In the laboratory, Pu (α) shows a cohesive energy of 3.6 eV per atom.
In the laboratory, Sn (four-coordinate structure) shows a cohesive energy of 3.14 eV per atom.
According to lab measurements, Cr (heat of condensation) has a cohesive energy of 4.11 eV per atom.
In the laboratory, CsI shows a cohesive energy of 2.68 eV per atom.
In the laboratory, Ag (sublimation energy) shows a cohesive energy of 2.91 eV per atom.
According to lab measurements, Fe (α (bcc)) has a cohesive energy of 4.28 eV per atom.
According to lab measurements, Pd (sublimation enthalpy) has a cohesive energy of 3.9 eV per atom.
In the laboratory, Al (fcc) shows a cohesive energy of 3.32 eV per atom.
In the laboratory, UB4 (tetragonal, atomization energy from thermochemical data at 298 K, 298 K) shows a cohesive energy of 6.36 eV per atom.
In the laboratory, Pb shows a cohesive energy of 2.0418 eV per atom.
According to lab measurements, Tm (P63/mmc, hcp) has a cohesive energy of 2.5 eV per atom.
In the laboratory, Ir (standard sublimation enthalpy) shows a cohesive energy of 6.94 eV per atom.
According to lab measurements, Y (hcp) has a cohesive energy of 4.39 eV per atom.
In the laboratory, Rb (heat of atomization) shows a cohesive energy of 0.89 eV per atom.
In the laboratory, Ga shows a cohesive energy of 2.77 eV per atom.
According to lab measurements, Mo (heat of condensation) has a cohesive energy of 6.88 eV per atom.
According to lab measurements, Mo (sublimation enthalpy) has a cohesive energy of 6.88 eV per atom.
In the laboratory, Tb (hexagonal) shows a cohesive energy of 4.05 eV per atom.
According to lab measurements, Ru (sublimation energy) has a cohesive energy of 6.615 eV per atom.
In the laboratory, Li shows a cohesive energy of 1.7 eV per atom.
According to lab measurements, Ti2O3 has a cohesive energy of 6.666 eV per atom.
In the laboratory, Rh (fcc) shows a cohesive energy of 5.72 eV per atom.
In the laboratory, Os (hexagonal) shows a cohesive energy of 8.17 eV per atom.
According to lab measurements, Mg (corrected to 0 K, 0 K) has a cohesive energy of 1.51 eV per atom.
In the laboratory, NaBr shows a cohesive energy of 3.05 eV per atom.
According to lab measurements, FeO has a cohesive energy of 4.84 eV per atom.
According to lab measurements, Mn (heat of sublimation at 25 C, 298 K) has a cohesive energy of 3.02 eV per atom.
According to lab measurements, BeI2 has a cohesive energy of 2.52 eV per atom.
According to lab measurements, NbC (Fm-3m, NaCl type) has a cohesive energy of 8.25 eV per atom.
In the laboratory, BaO shows a cohesive energy of 5.09 eV per atom.
In the laboratory, Li2O shows a cohesive energy of 4.01 eV per atom.
In the laboratory, Cs (0 K) shows a cohesive energy of 0.81 eV per atom.